UNiAl (P-62m, ZrNiAl type) | measured | magnetic order antiferromagnetic
MnBi (low temperature phase, hexagonal) | measured | magnetic order ferromagnetic
YFe2 (cubic) | measured | magnetic order ferromagnetic
FePS3 (film, two-dimensional layer) | measured | magnetic order antiferromagnetic
RbNiF3 (6H hexagonal perovskite) | measured | magnetic order ferrimagnetic
LaVO3 (orthorhombic perovskite, canted) | measured | magnetic order antiferromagnetic
FeF2 (amorphous) | measured | magnetic order ferromagnetic
Tb3Fe5O12 (garnet, Tb moments form non-collinear double umbrella at low temperature) | measured | magnetic order ferrimagnetic
FeWO4 (ferberite) | measured | magnetic order antiferromagnetic
SmMnO3 (perovskite, weak parasitic ferromagnetism) | measured | magnetic order antiferromagnetic
YFeO3 (orthorhombic orthoferrite, canted, weak net moment along c, 298 K) | measured | magnetic order antiferromagnetic
HoMo6S8 (Chevrel phase, sets in near the lower, re-entrant superconducting transition) | measured | magnetic order ferromagnetic
NaFeP2O7 (monoclinic) | measured | magnetic order antiferromagnetic
BiFeO3 (R3c, R3c perovskite, G-type with incommensurate cycloidal modulation, period about 62 nm) | measured | magnetic order antiferromagnetic
Co (P63/mmc, hexagonal close-packed (ε)) | measured | magnetic order ferromagnetic
GdCrO3 (Pnma) | measured | magnetic order antiferromagnetic